compound & method & elastic constant C11 [GPa] \\
\hline
Cs (Im-3m, bcc, C' extrapolated to 4.2 K from 63-78 K data, 4.2 K) & experiment & 2.6 \\